As measured, BaTiO3 (along a) is found to have a static permittivity of 2920. BeO (along c, 298 K) was studied experimentally, and its static permittivity equals 7.7. As measured, SiO2 (amorphous, film, thin-film dielectric in electroluminescent devices) is found to have a static permittivity of 3.5. LiTaO3 (effective value for high-frequency thickness-mode transducer, along a) was studied experimentally, and its static permittivity equals 41. Al2O3 (R-3c, corundum, at microwave frequencies, along c) was studied experimentally, and its static permittivity equals 11.59. Al0.85Sc0.15N (film, at about 2 GHz, c-axis textured film, along c) was studied experimentally, and its static permittivity equals 14.12. Ba3ZnTa2O9 (ceramic, microwave, sintered 1550 C 2 h, density 7.44 g/cm3) was studied experimentally, and its static permittivity equals 28.4. PbZr0.52Ti0.48O3 (ceramic, undoped, poled, approximate, along poling direction) was studied experimentally, and its static permittivity equals 1000. MgTa1.5Nb0.5O6 (ceramic, at microwave frequency) was studied experimentally, and its static permittivity equals 27.9. Y2O3 (ceramic, cubic) was studied experimentally, and its static permittivity equals 11.8. Li3AlB2O6 (ceramic, at 16.8 GHz, sintered at 650 C) was studied experimentally, and its static permittivity equals 4.2. MgWO4 (epsilon11 component, at 5-500 kHz, 298 K) was studied experimentally, and its static permittivity equals 18. As measured, CaCu3Ti4O12 (Im-3, ceramic, bulk grain response, low temperature, approximate, about 90% dense) is found to have a static permittivity of 110. As measured, SrTiO3 (film, ALD film over 200 nm thick, annealed at 500 C) is found to have a static permittivity of 180. As measured, Bi4Ti2.96W0.02Cr0.02O12 (ceramic, at 1 MHz, 298 K) is found to have a static permittivity of 150. As measured, Li2B4O7 (clamped (constant strain), along c) is found to have a static permittivity of 8.07.